Measured properties

As measured, Al2O3 (hexagonal) is found to have a heat capacity of 79 J/(mol K). As measured, Os (mean value, about room temperature to 100 C) is found to have a heat capacity of 25 J/(mol K). Ti (α, 298 K) was studied experimentally, and its heat capacity equals 25 J/(mol K). Na (273 K) was studied experimentally, and its heat capacity equals 27 J/(mol K). Be (mean over 0-100 C, 273 to 373 K) was studied experimentally, and its heat capacity equals 18 J/(mol K).